Values from experiment

- Bi2Sr2CaCu2O8 (optimal doping): superconducting temperature (lab-measured) 85 K
- Al (film, approximate; films 100-200 nm thick on sapphire): superconducting temperature (lab-measured) 1.5 K
- Cd2Re2O7: superconducting temperature (lab-measured) 1 K
- LaTl3 (Pm-3m, AuCu3 type): superconducting temperature (lab-measured) 1.63 K
- YBa2Cu3O7 (polycrystal): superconducting temperature (lab-measured) 92.52 K
- ErNi2B2C (I4/mmm, LuNi2B2C type): superconducting temperature (lab-measured) 10.5 K
- ZrB12 (Fm-3m, UB12 type (D2b)): superconducting temperature (lab-measured) 5.85 K
- Ta0.335Nb0.335Hf0.11Zr0.11Ti0.11 (bcc): superconducting temperature (lab-measured) 7.3 K
- Zr3Bi (Pm-3n, A15, high-pressure synthesis; highest reported, composition may deviate from 3:1): superconducting temperature (lab-measured) 3.4 K
- Tl2Ba2CaCu2O8 (zero resistance): superconducting temperature (lab-measured) 106 K
- ErBa2Cu3O7 (ceramic, orthorhombic 1-2-3, transition midpoint; oxygen content 7-delta): superconducting temperature (lab-measured) 95 K
- Pb0.65Cu0.35Sr2Y0.7Ca0.3Cu2O7: superconducting temperature (lab-measured) 25 K
- TiN0.84 (Fm-3m, B1 (NaCl type)): superconducting temperature (lab-measured) 1.2 K
- La2CuO4.11: superconducting temperature (lab-measured) 43 K
- UBe13 (Fm-3c, NaZn13 type): superconducting temperature (lab-measured) 0.9 K
- Rh5P4 (CaFe2O4 type): superconducting temperature (lab-measured) 1.22 K